Values from experiment

By experiment, one obtains for Co (β) a heat of fusion of 3.87 kcal/mol.

Measurements on Ca yield a heat of fusion of 2 kcal/mol.

By experiment, one obtains for Pb (Fm-3m, cubic close-packed) a heat of fusion of 1.14 kcal/mol.

Measurements on H2S yield a heat of fusion of 0.5682 kcal/mol.

Measurements on K yield a heat of fusion of 0.56 kcal/mol.

By experiment, one obtains for CaBr2 a heat of fusion of 6.9 kcal/mol.

By experiment, one obtains for TaCl5 a heat of fusion of 8.4 kcal/mol.

By experiment, one obtains for Sn (body-centred tetragonal) a heat of fusion of 1.69 kcal/mol.

By experiment, one obtains for HCl (I) a heat of fusion of 0.476 kcal/mol.

Measurements on HgBr2 yield a heat of fusion of 3.96 kcal/mol.

Measurements on TlCl yield a heat of fusion of 3.99 kcal/mol.

Measurements on Eu yield a heat of fusion of 2.202 kcal/mol.